Measured properties

- S (β-S8, monoclinic, 297 K): unit cell (experimental) a = 10.93 Å, b = 10.85 Å, c = 10.79 Å